InSb (from single-oscillator fit to reststrahlen band, 298 K) by measurement -> zone-centre TO phonon 177.6 cm⁻¹
Si (approximate, substrate under SiC film, 298 K) by measurement -> zone-centre TO phonon 520 cm⁻¹
PbTe (film) by measurement -> zone-centre TO phonon 18.2 cm⁻¹
CsCl by measurement -> zone-centre TO phonon 99 cm⁻¹
ZnS (F-43m, zincblende) by measurement -> zone-centre TO phonon 272 cm⁻¹
InP (bulk sample, Gaussian fit) by measurement -> zone-centre TO phonon 304.9 cm⁻¹
KBr (Fm-3m, NaCl type) by measurement -> zone-centre TO phonon 118 cm⁻¹
Ge by measurement -> zone-centre TO phonon 298 cm⁻¹
CsCl by measurement -> zone-centre TO phonon 99.3 cm⁻¹
Si by measurement -> zone-centre TO phonon 525.6 cm⁻¹
Hg0.8Cd0.2Te (zinc blende, HgTe-like mode, p-type, 77 K) by measurement -> zone-centre TO phonon 122 cm⁻¹
GaN (P63mc, wurtzite, E1, 10 K) by measurement -> zone-centre TO phonon 560 cm⁻¹
KF (Fm-3m, film, NaCl structure, 200 K) by measurement -> zone-centre TO phonon 197.5 cm⁻¹
RbBr (Fm-3m, film, NaCl structure, 90 K) by measurement -> zone-centre TO phonon 93.3 cm⁻¹
Ge (298 K) by measurement -> zone-centre TO phonon 300.6 cm⁻¹
InN (P63mc, wurtzite, E1, 300 K) by measurement -> zone-centre TO phonon 484 cm⁻¹
GaAs (zincblende, oscillator fit to infrared data) by measurement -> zone-centre TO phonon 270 cm⁻¹
CuCl (F-43m, zincblende) by measurement -> zone-centre TO phonon 161 cm⁻¹
NiO (Fm-3m, NaCl-type, black NiO, cation deficient, 298 K) by measurement -> zone-centre TO phonon 440 cm⁻¹
Ge (Fd-3m, diamond) by measurement -> zone-centre TO phonon 300.6 cm⁻¹
MgO (two-oscillator Lorentz fit) by measurement -> zone-centre TO phonon 413.7 cm⁻¹
C (Fd-3m, diamond, triply degenerate optical mode, TO = LO) by measurement -> zone-centre TO phonon 1332 cm⁻¹
GaP0.977N0.023 (film, GaN-like mode, tensile strained layer on GaP, 298 K) by measurement -> zone-centre TO phonon 495 cm⁻¹
Ge (given as the optical phonon energy) by measurement -> zone-centre TO phonon 298 cm⁻¹
InP (undoped semi-insulating, 300 K) by measurement -> zone-centre TO phonon 303.7 cm⁻¹
TlCl (low temperature) by measurement -> zone-centre TO phonon 60.4 cm⁻¹
ZnSe by measurement -> zone-centre TO phonon 206 cm⁻¹
CsCl (low temperature) by measurement -> zone-centre TO phonon 106 cm⁻¹
InP (F-43m, zincblende) by measurement -> zone-centre TO phonon 303.7 cm⁻¹
TlCl by measurement -> zone-centre TO phonon 64 cm⁻¹
GaAs (substrate under ZnSe film) by measurement -> zone-centre TO phonon 268.2 cm⁻¹
GaP (approximate, 430 nm particles with bulk-like spectrum) by measurement -> zone-centre TO phonon 367 cm⁻¹